According to lab measurements, FeF2 (P42/mnm, rutile, isothermal, K' fixed at 4.65, 298 K) has a bulk modulus of 100 GPa. According to lab measurements, PbZrO3 (orthorhombic perovskite) has a bulk modulus of 154 GPa. In the laboratory, CsCl (298 K) shows a bulk modulus of 17 GPa. According to lab measurements, MgSiO3 (Pnma, polycrystal, perovskite, isothermal, pressure derivative assumed 3-5, 298 K) has a bulk modulus of 258 GPa. In the laboratory, Pb0.884Cd0.116Te (Fm-3m, NaCl type, isothermal, second-order Birch-Murnaghan fit, K'=4 fixed, 296 K) shows a bulk modulus of 34 GPa. According to lab measurements, MgO (Fm-3m, rock salt, adiabatic, from single-crystal elastic constants, 300 K) has a bulk modulus of 163 GPa. In the laboratory, KI shows a bulk modulus of 12 GPa. In the laboratory, CaF2 (from single-crystal elastic constants, 77.4 K) shows a bulk modulus of 90 GPa. According to lab measurements, RbCoF3 (Pm-3m, cubic perovskite, adiabatic, from single-crystal elastic constants, 295 K) has a bulk modulus of 80 GPa. In the laboratory, MnO (isothermal, 300 K) shows a bulk modulus of 147 GPa. According to lab measurements, MgSiO3 (perovskite, isothermal, pressure derivative assumed 4.0) has a bulk modulus of 260 GPa. In the laboratory, (NH4)2TeBr6 shows a bulk modulus of 12 GPa.